Experimental results

- BeO (600 K): thermal conductivity (experimental) 114 W/(m K)